## Fe3C (orthorhombic, 50 g load)
Lab-measured results
microindentation hardness: 1340 kgf/mm²

## TaC0.95 (γ)
Lab-measured results
microindentation hardness: 1470 kgf/mm²

## Al (film, deposited at 400 °C, 298 K)
Lab-measured results
microindentation hardness: 80 kgf/mm²

## VSi2 (100 g load, 293 K)
Lab-measured results
microindentation hardness: 960 kgf/mm²

## BaCe(CO3)2F (huanghoite, natural mineral, Ce about half of the rare earths)
Lab-measured results
microindentation hardness: 411 kgf/mm²

## TiB2 (hexagonal)
Lab-measured results
microindentation hardness: 3400 kgf/mm²

## Ni (film, deposited at 329 °C, grain size 12.7 um, 298 K)
Lab-measured results
microindentation hardness: 104 kgf/mm²

## As4S (duranusite, 25 g load)
Lab-measured results
microindentation hardness: 58 kgf/mm²